| composition | electronic permittivity, experimental |
|---|---|
| GaAs (F-43m, zinc blende, 300 K) | 11.1 |
| KBr (Fm-3m, rock salt) | 2.39 |
| KCl (from n squared) | 2.2 |
| SnS (orthorhombic, along b) | 16 |
| ZnSiP2 (in the basal plane, 300 K) | 9.26 |
| As2S3 (at 0.1 eV, along c) | 6.8 |
| SnSe (along b, 298 K) | 17 |
| GaAs (background dielectric constant) | 10.9 |
| SiC (F-43m, 3C, 300 K) | 6.52 |
| CaF2 | 2.05 |
| ZnS (F-43m, sphalerite) | 5.2 |
| PbTe (77 K) | 38 |
| Al0.24Ga0.76N (film, partially relaxed on GaN, in the basal plane) | 4.52 |
| LiF (4 K) | 1.96 |
| Se (trigonal, in the basal plane) | 7.7 |
| RbF (square of refractive index) | 2 |
| AgBr (square of refractive index, labelled sodium D line) | 5.02 |
| Ga0.3In0.7Sb (polycrystal, 300 K) | 15.1 |
| BeO (optical dielectric constant) | 3 |
| GaAs (300 K) | 10.9 |
| SrS | 4.06 |
| Al2O3 (sapphire, extrapolated from visible refractive index) | 3.071 |
| RbMnF3 (300 K) | 2.1 |
| LaB6 (polycrystal, bound-electron part, from ε' versus squared wavelength) | 15.15 |
| FeSi2 (Cmce, β) | 23 |
| GaP0.85As0.15 (n below 1e16 cm-3, 300 K) | 8.86 |
| CuGaS2 (I-42d, in the basal plane, 300 K) | 6.2 |
| NaF (Fm-3m, NaCl type) | 1.7 |
| Al2O3 | 3.1 |
| AgI (F-43m, zinc blende) | 4.72 |
| CuBr (square of refractive index) | 4.08 |
| KCl (square of refractive index) | 2.175 |